Q: What bond length has been measured for SnF4 (four longer in-plane bridging Sn-F bonds, for Sn-F)?
A: 2.02 Å.

Q: What bond length has been measured for NaBr (for Na-Br, 298 K)?
A: 2.989 Å.

Q: What bond length has been measured for NH4F (P63mc, wurtzite, hydrogen bond, for H-F)?
A: 1.66 Å.

Q: What bond length has been measured for KZnBr3(H2O)2 (α, monoclinic, shortest of three Zn-Br distances, for Zn-Br)?
A: 2.36 Å.

Task: give the experimental result for CdSe (hexagonal, for Cd-Se).
Answer: bond length 2.63 Å

Task: give the experimental result for Sr(IO3)2(H2O) (mean within iodate ion, for I-O).
Answer: bond length 1.79 Å

Q: What bond length has been measured for MnS (P63mc, γ, wurtzite, for Mn-S)?
A: 2.41 Å.

Q: What bond length has been measured for TlBaLaCuO5 (in-plane Cu-O bond, for Cu-O, in the basal plane)?
A: 1.925 Å.

Task: give the experimental result for Al5Ba4 (P63/mmc, for Al-Al).
Answer: bond length 2.77 Å

Q: What bond length has been measured for PbMoO4 (I41/a, scheelite, four shorter of eight Pb-O bonds, for Pb-O)?
A: 2.608 Å.

Q: What bond length has been measured for CuF2 (rutile type, other two of the six M-X bonds, for Cu-F)?
A: 2.27 Å.

Task: give the experimental result for Sb (rhombohedral, for Sb-Sb, 298 K).
Answer: bond length 2.91 Å

Task: give the experimental result for Ni2SiO4 (Pnma, olivine, mean over the tetrahedron, for Si-O).
Answer: bond length 1.638 Å

Q: What bond length has been measured for VB2 (AlB2 type, for V-B)?
A: 2.3 Å.

Q: What bond length has been measured for MoUC2 (Pnma, MoUC2 type (oP16), shortest Mo-C distance, for Mo-C)?
A: 2.11 Å.

Q: What bond length has been measured for NH4Cl (solid, for H-N)?
A: 1.03 Å.